Reported measurements

According to lab measurements, Ba4Ga4SnSe12 (tetragonal, X-ray density) has a density of 5.2 g/cm³.
In the laboratory, Nd2O2SO4 (directly measured density, not X-ray) shows a density of 6.1 g/cm³.
According to lab measurements, Al(OH)3 (gibbsite) has a density of 2.3 g/cm³.
According to lab measurements, Be (fiber) has a density of 1.9 g/cm³.
According to lab measurements, PuO2 (Fm-3m, fluorite) has a density of 11 g/cm³.
In the laboratory, Sb (trigonal, 293 K) shows a density of 6.7 g/cm³.
According to lab measurements, BeO (bromellite) has a density of 3 g/cm³.
According to lab measurements, CuFe(SO4)2(OH)(H2O)4 (guildite) has a density of 2.7 g/cm³.
In the laboratory, Nd2Se3 shows a density of 6.7 g/cm³.
According to lab measurements, SrHg8 (SrHg8 type, X-ray density calculated from measured cell) has a density of 13 g/cm³.
In the laboratory, Ag0.4Cu1.6Se (Fm-3m, FCC, 673 K) shows a density of 7.2 g/cm³.
According to lab measurements, PbSO4 (given as specific gravity) has a density of 6.3 g/cm³.
According to lab measurements, Hg3AsSbS3 (tvalchrelidzeite, monoclinic, X-ray density) has a density of 7.5 g/cm³.
In the laboratory, Pu (γ, phase stable 206-319 C) shows a density of 17 g/cm³.
According to lab measurements, SnS (orthorhombic) has a density of 5.1 g/cm³.
In the laboratory, SiO2 (quartz, printed as specific gravity of mineral) shows a density of 2.7 g/cm³.